Values from experiment

Q: What refractive index has been measured for CsI (at 4300 nm)?
A: 1.73.

Q: What refractive index has been measured for Be2(OH)(BO3) (Pbca, at 589 nm, hambergite, natural crystal, Madagascar, middle principal value)?
A: 1.5873.

Task: give the experimental result for ZnO (P63mc, at 632.8 nm, wurtzite, along c).
Answer: refractive index 2.0147

Task: give the experimental result for KTa0.65Nb0.35O3 (at 633 nm, tetragonal 4mm, in the basal plane).
Answer: refractive index 2.318

Task: give the experimental result for Al2O3 (at 589 nm, α, greatest principal value).
Answer: refractive index 1.767

Task: give the experimental result for NiSO4(H2O)6 (at 656 nm, retgersite (tetragonal, α), along c).
Answer: refractive index 1.4844

Task: give the experimental result for BaCl2 (at 589 nm, least principal value).
Answer: refractive index 1.73

Task: give the experimental result for Na2SO4 (at 589 nm, thenardite, middle principal value).
Answer: refractive index 1.477

Q: What refractive index has been measured for Rb4Ce(SO4)4(H2O)3 (at 589 nm, greatest principal value)?
A: 1.594.

Task: give the experimental result for ZnS (at 1400 nm, α, in the basal plane, 298 K).
Answer: refractive index 2.285

Task: give the experimental result for Ge (at 4300 nm).
Answer: refractive index 4.022

Q: What refractive index has been measured for SiO2 (at 589 nm, quartz, mean refractive index)?
A: 1.547.